- Ni3Si: Seebeck coefficient (measured) -2 μV/K
- Al13Co4 (orthorhombic o-Al13Co4, along a, 300 K): Seebeck coefficient (measured) 18.6 μV/K
- Bi1.6Sb0.4Te3 (1.1e+19 carriers per cm³, p-type, in the basal plane, 298 K): Seebeck coefficient (measured) 190 μV/K
- Yb (100 K): Seebeck coefficient (measured) 5.1 μV/K
- Ge0.82Mn0.1Sb0.08Te (8.4e+20 carriers per cm³, p-type, nominal composition, 298 K): Seebeck coefficient (measured) 129.92 μV/K
- Na (mean over range; scale has Pb near zero, 273 to 373 K): Seebeck coefficient (measured) -6.5 μV/K
- Pb0.98K0.02Te0.70Se0.25S0.05 (4.3e+19 carriers per cm³, p-type, K-doped; carrier density at room temperature, 750 K): Seebeck coefficient (measured) 313 μV/K
- Bi2S3 (polycrystal, 2.7e+19 carriers per cm³, n-type, doped with 0.5 mol% PbBr2, 298 K): Seebeck coefficient (measured) -210.7 μV/K